Measured properties

In the laboratory, FeTiO3 (R-3, ilmenite, shorter of two octahedral distances, for Ti-O) shows a bond length of 1.874 Å. According to lab measurements, Pu (I4/mmm, δ', from linear fit to measured data, high purity, for Pu-Pu, 749 K) has a bond length of 3.22 Å. In the laboratory, ZnO (bond not parallel to c, for Zn-O) shows a bond length of 1.97 Å. In the laboratory, CaMgSi2O6 (diopside (clinopyroxene), mean of 4 bonds, T site, for Si-O) shows a bond length of 1.635 Å. In the laboratory, PuAl2 (Fd-3m, Cu2Mg type, for Pu-Pu) shows a bond length of 3.394 Å. According to lab measurements, ThS (Fm-3m, NaCl type, for Th-S) has a bond length of 2.841 Å. In the laboratory, Te (hexagonal, helical chains, for Te-Te) shows a bond length of 2.84 Å. In the laboratory, KICl4(H2O) (second of four unequal bonds in ICl4- ion, for I-Cl) shows a bond length of 2.47 Å. According to lab measurements, MnCr2S4 (Fd-3m, spinel, for Mn-S) has a bond length of 2.39 Å. According to lab measurements, Ba1.14Mo8O16 (triclinic, Mo(1)-O(4), distorted clusters, for Mo-O) has a bond length of 2.079 Å. According to lab measurements, Cs2Pt2(NO2)2(NH3)2Br6 (Pnma, N of NH3 ligand, for Pt-N) has a bond length of 2.076 Å. According to lab measurements, KCuF3 (tetragonal distorted perovskite, two shortest bonds of distorted octahedron, for Cu-F) has a bond length of 1.89 Å.